Experiment gives MoSi2 (298 K) a formation enthalpy of -131.9 kJ/mol.

Experiments find that Na3Hg2 (298 K) has a formation enthalpy of -96 kJ/mol.

Experiments find that FeS2 (Pnnm, marcasite, 298 K) has a formation enthalpy of -169.4 kJ/mol.

Experiment gives Ba(N3)2 (298 K) a formation enthalpy of -22.2 kJ/mol.

Experiment gives AgNO3 (orthorhombic, 298 K) a formation enthalpy of -124 kJ/mol.

Experiments find that AsI3 (298 K) has a formation enthalpy of -58 kJ/mol.

Experiment gives PdF2 (298.15 K) a formation enthalpy of -468.6 kJ/mol.

Experiment gives PbSO4 (anglesite, 298 K) a formation enthalpy of -920 kJ/mol.